Ag (99.9% pure) was studied experimentally, and its Vickers hardness equals 26 kgf/mm².
As measured, Os (P63/mmc, hcp, annealed) is found to have a Vickers hardness of 300 kgf/mm².
As measured, AlCoCrFeNi (polycrystal, bcc, laser printed, annealed 600 C 3 h, water-quenched, cracked and porous, 298 K) is found to have a Vickers hardness of 545 kgf/mm².
As measured, TiC (Fm-3m, NaCl type, approximate value) is found to have a Vickers hardness of 3000 kgf/mm².